{"formula": "P (white (yellow), cubic)", "source": "experimental", "refractive index": 2.144}
{"formula": "GaAs (cubic -43m)", "source": "experimental", "refractive index": 3.6}
{"formula": "BeAl2O4 (at 589 nm, chrysoberyl, natural mineral)", "source": "experimental", "refractive index": 1.75}
{"formula": "HfO2 (film, approximate, at midpoint of transparency range)", "source": "experimental", "refractive index": 1.98}
{"formula": "Mn(OH)2 (at 589 nm, pyrochroite, along c, 298 K)", "source": "experimental", "refractive index": 1.681}
{"formula": "CrSi2 (film, at 590.4 nm, polycrystalline film)", "source": "experimental", "refractive index": 2.702}
{"formula": "Ca2Mg5Si8O22(OH)2 (at 589 nm, tremolite)", "source": "experimental", "refractive index": 1.61}
{"formula": "PbO2", "source": "experimental", "refractive index": 2.229}
{"formula": "(NH4)2Co(SO4)2(H2O)6 (at 671 nm, least principal value)", "source": "experimental", "refractive index": 1.4876}
{"formula": "H4Fe(CN)6 (at 589 nm)", "source": "experimental", "refractive index": 1.644}
{"formula": "Be3Al2Si6O18 (at 589 nm, beryl, single listed value)", "source": "experimental", "refractive index": 1.58}
{"formula": "AgCl (at 10000 nm, approximate value, near 1000 cm-1, 298 K)", "source": "experimental", "refractive index": 1.98}
{"formula": "LaF3 (film, at 550 nm, deposited at 30 C, packing density 0.8)", "source": "experimental", "refractive index": 1.55}
{"formula": "Y3Al5O12 (ceramic, at 1064 nm, garnet)", "source": "experimental", "refractive index": 1.81}
{"formula": "MgB6O10(H2O)5 (at 589 nm, aksaite, middle principal value)", "source": "experimental", "refractive index": 1.503}
{"formula": "Zn4(OH)6SO4(H2O)5 (at 589 nm, least principal value)", "source": "experimental", "refractive index": 1.532}
{"formula": "Nd2O3", "source": "experimental", "refractive index": 2.05}
{"formula": "HgS (at 633 nm, trigonal, class 32, along c)", "source": "experimental", "refractive index": 3.232}
{"formula": "LiB3O5 (least principal value)", "source": "experimental", "refractive index": 1.57}
{"formula": "NaAl(SO4)2(H2O)12 (Pa-3, at 686 nm, soda alum)", "source": "experimental", "refractive index": 1.4356}
{"formula": "ZnS (P63mc, wurtzite, in the basal plane)", "source": "experimental", "refractive index": 2.347}
{"formula": "KH2PO4 (at 200 nm, in the basal plane, 298 K)", "source": "experimental", "refractive index": 1.6226}
{"formula": "TlHSO4 (at 589 nm, β, least principal value)", "source": "experimental", "refractive index": 1.653}
{"formula": "Ag (at 440 nm)", "source": "experimental", "refractive index": 0.0462}